Values from experiment

FeO(OH) (goethite (α), specific gravity of mineral) was studied experimentally, and its density equals 4.37 g/cm³.